Values from experiment

composition, source, melting point [°C]
ZnS (under pressure to prevent decomposition), measured, 1850
"UAl3 (incongruent, peritectic decomposition)", measured, 1350
PdSi, measured, 900
"LiNbO3 (congruent composition, 48.6 mol% Li2O)", measured, 1240
"Hg3TeI4 (cubic, incongruent (peritectic))", measured, 273
Al2TiO5 (incongruent), measured, 1860
KHgI3, measured, 105
KF(H2O)2, measured, 41.4
Ti3Sn (congruent), measured, 1663
Nb2O5, measured, 1520
F2 (β), measured, -219.62
Ni3Al, measured, 1397
BaSiO3 (rhombic), measured, 1605
BeO (whisker), measured, 2560
CdS (hexagonal), measured, 1477
Ti (approximate), measured, 1660
CsTiBr3, measured, 855
ClF (solid), measured, -156.6
V2C (hexagonal close-packed), measured, 2200
"ZnWO4 (P2/c, wolframite)", measured, 1250
"BaHgGeSe4 (orthorhombic, incongruent)", measured, 732
Fe2O3 (hexagonal), measured, 1539
"As2S3 (P21/c, orpiment)", measured, 312
Ag (International Temperature Scale of 1948), measured, 960.8